- Sr0.7Nd0.3Fe9.7Co0.3O19 (P63/mmc, powder, magnetoplumbite, 4f2 site, nominal Fe-deficient composition, for Fe, 298 K): quadrupole splitting (lab-measured) 0.22 mm/s
- TlAsSe2 (amorphous, Sn impurity probe, for Sn, 80 K): quadrupole splitting (lab-measured) 0.4 mm/s
- Cr1.8Fe0.2O3 (R-3c, corundum, paramagnetic state, above Néel temperature, for Fe, 295 K): quadrupole splitting (lab-measured) 0.3 mm/s
- FeO(OH) (γ, for Fe, 298 K): quadrupole splitting (lab-measured) 0.55 mm/s
- FeCO3 (low temperature, for Fe): quadrupole splitting (lab-measured) 2.06 mm/s
- FeSiO3 (Pbca, orthoferrosilite, Fe2+ at M1 site, for Fe, 77 K): quadrupole splitting (lab-measured) 3.181 mm/s
- KFe3FeSi3O10(OH)2 (ferriannite, Fe3+ at T site, for Fe, 298 K): quadrupole splitting (lab-measured) 0.45 mm/s
- Ca3Fe2(SiO4)3 (Ia-3d, andradite, paramagnetic doublet, average, for Fe, 121 K): quadrupole splitting (lab-measured) 0.55 mm/s
- FeGe (P6/mmm, hexagonal B35 (CoSn type), e2qQ/2, for Fe, 298 K): quadrupole splitting (lab-measured) 0.35 mm/s
- Ca0.2Fe1.4Mg1.2Si3.5Al0.3O10(OH)2 (smectite, octahedral Fe3+, 55% of area, for Fe, 298 K): quadrupole splitting (lab-measured) 0.81 mm/s
- FeNb0.8W0.2O4 (intermediate-valence Fe doublet, for Fe, 300 K): quadrupole splitting (lab-measured) 0.72 mm/s
- Fe2O3 (R-3c, powder, hematite, quadrupole shift 2ε of magnetic sextet, positive sign, below Morin transition, for Fe, 77 K): quadrupole splitting (lab-measured) 0.38 mm/s
- SnO2 (P42/mnm, powder, rutile, for Sn, 76 K): quadrupole splitting (lab-measured) 0.51 mm/s
- Mn2SnO4 (Fd-3m, spinel, for Sn, 79 K): quadrupole splitting (lab-measured) 1.1 mm/s
- La1.85Ba0.15CuO4 (ceramic, tetragonal, dilute 57Fe probe on Cu site, for Fe, 298 K): quadrupole splitting (lab-measured) 1.43 mm/s
- FeO(OH) (goethite, magnetically ordered state, for Fe, 4.2 K): quadrupole splitting (lab-measured) 0.25 mm/s
- Y2Fe14B (8j2 site, for Fe, 298 K): quadrupole splitting (lab-measured) 0.26 mm/s
- Fe4N3F3 (for Fe, 293 K): quadrupole splitting (lab-measured) 0.745 mm/s
- Mg0.85Fe0.15SiO3 (pyroxene, octahedral Fe2+, 80% of area, for Fe, 77 K): quadrupole splitting (lab-measured) 2.16 mm/s
- KAu(CN)2 (for Au, 4.2 K): quadrupole splitting (lab-measured) 9.8 mm/s
- FeN0.099 (austenite (fcc), Fe with 1 N neighbour; random-structure fit, for Fe): quadrupole splitting (lab-measured) 0.39 mm/s
- Mg0.1Zn0.9Fe2O4 (Fd-3m, spinel, octahedral B site, for Fe, 78 K): quadrupole splitting (lab-measured) 0.35 mm/s
- Fe2Al4Si5O18 (cordierite, Fe2+, main doublet, representative value, for Fe, 298 K): quadrupole splitting (lab-measured) 2.3 mm/s
- FeSiF6(H2O)6 (for Fe, 29 K): quadrupole splitting (lab-measured) 3.6 mm/s
- Fe12Sb12O32S2 (versiliaite, Fe2+, for Fe, 298 K): quadrupole splitting (lab-measured) 1.5 mm/s
- FeF3(H2O)0.33 (Cmcm, hexagonal tungsten bronze, paramagnetic range, for Fe): quadrupole splitting (lab-measured) 0.64 mm/s
- TbNiSn (orthorhombic, minority Sn substituting on the Ni site, for Sn, 298 K): quadrupole splitting (lab-measured) 1.48 mm/s
- FeCl2(H2O)2 (for Fe, 100 K): quadrupole splitting (lab-measured) 2.61 mm/s
- Li0.5Mg0.3Cr1.25Fe1.05O4 (ceramic, spinel, tetrahedral A site, magnetic sextet, for Fe, 77 K): quadrupole splitting (lab-measured) 0.01 mm/s
- BaFe11.5Mn0.5O19 (powder, hexaferrite, 2a site, magnetic sextet, for Fe, 300 K): quadrupole splitting (lab-measured) 0.09 mm/s
- Ti0.85Fe0.15O2 (P42/mnm, polycrystal, rutile, Fe3+ doublet, for Fe, 92 K): quadrupole splitting (lab-measured) 0.73 mm/s
- KFe3(SO4)2(OH)6 (powder, jarosite, natural jarosite, sample also contains clay and quartz, for Fe, 298 K): quadrupole splitting (lab-measured) 1.2 mm/s